Measured properties

In the laboratory, K2PtBr6 (297 K) shows a density of 4.7 g/cm³.

In the laboratory, PbMoO4 (wulfenite, tetragonal) shows a density of 6.8 g/cm³.

In the laboratory, Zr3Rh (amorphous, melt-spun metallic glass, nominal composition) shows a density of 7.6 g/cm³.

In the laboratory, (NH4)2PbCl6 (cubic, 298 K) shows a density of 2.9 g/cm³.